Values from experiment

composition & method & standard entropy [J/(mol K)] \\
\hline
Fe0.947O (wüstite, 298 K) & experiment & 56.6 \\
MnCl2(H2O)4 (monoclinic) & experiment & 303.3 \\
InTe (tetragonal, 298 K) & experiment & 105.7 \\
NiSO4(H2O)7 & experiment & 378.49 \\